Values from experiment

Researchers measured Pb2CuCl2(OH)4 (P4mm, diaboleite, calculated from measured cell) and found that its density is 5.48 g/cm³.